Experimental results

According to lab measurements, MnCO3 (R-3c, at 589 nm, rhodochrosite, in the basal plane, 298 K) has a refractive index of 1.8.

According to lab measurements, BaCl2(H2O)2 (monoclinic, yellow light, greatest principal value) has a refractive index of 1.7.

According to lab measurements, SiO2 (amorphous, film, at 632.8 nm, dense PECVD film) has a refractive index of 1.5.

In the laboratory, K2Cu3(SO4)3O (P21/c, at 589 nm, fedotovite, middle principal value) shows a refractive index of 1.6.

According to lab measurements, InP (approximate, over 1200-2400 nm) has a refractive index of 3.1.

According to lab measurements, ZnS (at 467 nm) has a refractive index of 2.4.

In the laboratory, B2O3 (amorphous, at 546.1 nm) shows a refractive index of 1.4.

In the laboratory, (NH4)6Th(SO4)5(H2O)3 (least principal value) shows a refractive index of 1.5.

In the laboratory, Al2SiO5 (Pnma, at 589 nm, sillimanite, least principal value) shows a refractive index of 1.7.

According to lab measurements, PbS (at 589 nm) has a refractive index of 4.3.

According to lab measurements, Fe2(SO4)3(H2O)6 (at 589 nm, lausenite, natural mineral, greatest principal value) has a refractive index of 1.7.

In the laboratory, Mg3Si2O5(OH)4 (at 589 nm, antigorite, natural mineral (bastite), greatest principal value) shows a refractive index of 1.6.

According to lab measurements, B has a refractive index of 3.4.

According to lab measurements, Pt(NH3)2(NO2)2 (at 589 nm, monoclinic, cis isomer, middle principal value) has a refractive index of 1.7.

According to lab measurements, CdS (P63mc, wurtzite, far infrared, below TO phonon (static), 298 K) has a refractive index of 3.

According to lab measurements, ZnS (at 540 nm, Irtran 2) has a refractive index of 2.4.